Laboratory data

compound	standard entropy (measured) [J/(mol K)]
CoCl2 (298 K)	107
SiO2 (298 K)	42
ZnS (F-43m, zincblende, 298.15 K)	57.7
Ga2O3 (298 K)	85.03
ZnSiO3 (orthorhombic)	90
TeO2 (298 K)	73.7
SnTe (298 K)	101
Sr (fcc, 298 K)	55
SrF2 (298 K)	82.13
PtI4 (298 K)	268
Fe3C	107.5
PuF4 (242Pu isotope, 298.15 K)	147.25
BaCO3 (witherite, 298 K)	112.2
U3O8 (298 K)	282
NiBr2	122
GaAs (298 K)	64.2